Measured properties

formula	defect level above the valence band (measured) [eV]
GaAs (acceptor, approximate, for Cd)	0.03
Si (donor, 0/+, interstitial Fe with substitutional B, for Fe-B pair)	0.1
SiC (F-43m, 3C, acceptor, shallow level, for B)	0.3
ZnS (acceptor (-/0), substitutional on cation site, for Ni)	2.46
GaAs (acceptor, neutral to singly ionized, substitutional metal site, for Cu)	0.14
GaN (P63mc, wurtzite, acceptor, N site, for C)	0.89
Si (acceptor, singly charged Zn- level, for Zn)	0.31
Ge (double acceptor, second ionization level, for Mn)	0.37